Experiments find that Al2Si2O5(OH)4 (at 589 nm, nacrite) has a refractive index of 1.5625.
Experiment gives ZnSe (at 632 nm) a refractive index of 2.5.
Experiments find that Ag3AsS3 (at 671 nm, proustite, along c) has a refractive index of 2.71.
Experiment gives PbMoO4 (at 589 nm, tetragonal, single value for anisotropic crystal) a refractive index of 2.3.
Experiment gives CsBr (at 5000 nm) a refractive index of 1.6679.
Experiment gives MgAl2O4 (at 589 nm, spinel) a refractive index of 1.727.
Experiments find that Pr(NO3)3(H2O)6 (at 589 nm, middle principal value) has a refractive index of 1.498.
Experiments find that CsBr (at 407.4 nm) has a refractive index of 1.7336.
Experiment gives Cs11(WO3)5F11(H2O)5 (at 589 nm, optically isotropic) a refractive index of 1.601.
Experiments find that Mg7Si8O22F2 (at 589 nm, middle principal value) has a refractive index of 1.59.
Experiments find that RbCr(SO4)2(H2O)12 (at 486.1 nm, alum) has a refractive index of 1.4878.
Experiments find that Na2SiO3(H2O)9 (Ibca, at 589 nm, orthorhombic, greatest principal value) has a refractive index of 1.46.
Experiments find that InAs (at 4000 nm) has a refractive index of 3.5.
Experiments find that Ca2B5O8(OH)2Cl (P1, at 589 nm, parahilgardite, greatest principal value) has a refractive index of 1.664.
Experiments find that Te (film, at 10000 nm) has a refractive index of 4.8.
Experiment gives Al (film, at 2000 nm, 298 K) a refractive index of 2.3.
Experiment gives Fe2O3 (R-3c, at 589 nm, hematite, relative to air, along c) a refractive index of 2.94.
Experiments find that (CaO)4(Al2O3)(H2O)19 (at 589 nm, α1, along c) has a refractive index of 1.485.
Experiments find that CdTe (film) has a refractive index of 2.69.
Experiments find that NaCl (at 560 nm) has a refractive index of 1.5461.
Experiment gives Ag (film, at 1938 nm) a refractive index of 0.24.
Experiment gives Cu(IO3)2 (at 589 nm, γ, least principal value) a refractive index of 1.89.
Experiments find that KNO3 (at 656 nm, middle principal value) has a refractive index of 1.4998.
Experiments find that AlP (F-43m, zincblende, at photon energy near the band gap, 300 K) has a refractive index of 3.03.
Experiment gives As30S70 (amorphous, at 1550 nm, bulk glass, analysed As:S 29.9:70.1) a refractive index of 2.278.
Experiments find that ZnSe (at 5000 nm) has a refractive index of 2.44.
Experiment gives CaMnSiO4 (at 589 nm, least principal value) a refractive index of 1.686.
Experiments find that InSb (at 31000 nm) has a refractive index of 3.44.
Experiment gives CsEu(SO4)2(H2O)4 (P21/c, at 435 nm, greatest principal value) a refractive index of 1.562.
Experiment gives Al2O3 (film, RF sputtered, Al2.1O3 with about 5% Ar) a refractive index of 1.66.
Experiments find that Y2O3 (at 589 nm, cubic) has a refractive index of 1.92.
Experiments find that Te (at 10200 nm, in the basal plane, 298 K) has a refractive index of 4.793.